Reported measurements

[measured] ErMnO3 (P63cm, hexagonal): density = 7.282 g/cm³
[measured] BaCe(CO3)2F (R-3m, huanghoite, X-ray density from cell): density = 4.84 g/cm³
[measured] Mg2CaAl2Mn(PO4)4(OH)2(H2O)8 (whiteite-(CaMnMg), monoclinic): density = 2.63 g/cm³
[measured] K4Sc2(OH)2Si4O12 (Pbam): density = 2.8 g/cm³
[measured] SiO2 (quartz, amethyst, natural gemstone): density = 2.65 g/cm³
[measured] ErP: density = 7.472 g/cm³
[measured] Mo2B5: density = 7.5 g/cm³
[measured] FePb3Sn4Sb2S14 (cylindrite): density = 5.46 g/cm³
[measured] Zn3(PO4)2(H2O)4 (Pnma, hopeite, calculated from X-ray cell): density = 3.08 g/cm³
[measured] Na2SrSnS4 (trigonal, calculated from X-ray cell): density = 3.248 g/cm³
[measured] Na6Sn3P4S16 (trigonal, calculated from X-ray cell): density = 2.824 g/cm³
[measured] NH4HS (printed as specific gravity): density = 1.17 g/cm³
[measured] H2 (hexagonal): density = 0.089 g/cm³
[measured] SiC (beta, theoretical density): density = 3.21 g/cm³
[measured] Be: density = 1.9 g/cm³
[measured] EuF3 (Pnma, orthorhombic): density = 6.78 g/cm³